Experimental results

formula & method & hole mass [m_e] \\
\hline
In0.98Mn0.02Sb (film, cyclotron mass at 117 meV in high-field quantum limit, not band-edge mass) & experiment & 0.051 \\